According to lab measurements, CdTe (cubic, polarised along [1-10], along [110], 293 K) has a transverse speed of sound of 1.2 km/s.

According to lab measurements, FeBO3 (approximate, polarised parallel to in-plane magnetic field, along c) has a transverse speed of sound of 4.8 km/s.

According to lab measurements, LiF (298 K) has a transverse speed of sound of 4.29 km/s.

In the laboratory, GaP (along [100], 298 K) shows a transverse speed of sound of 4.13 km/s.

In the laboratory, Na0.76Ca0.24Al1.24Si2.76O8 (plagioclase, displacement along [-101], along [101]) shows a transverse speed of sound of 3.48 km/s.

In the laboratory, PbMoO4 (tetragonal, polarised along [010], along [100], 293 K) shows a transverse speed of sound of 2.2 km/s.

According to lab measurements, (Mn0.06Fe0.74Mg0.13Ca0.07)3Al2Si3O12 (Ia-3d, garnet, displacement along [001], along [100]) has a transverse speed of sound of 4.62 km/s.

In the laboratory, Nb3Ge (300 K) shows a transverse speed of sound of 2.9 km/s.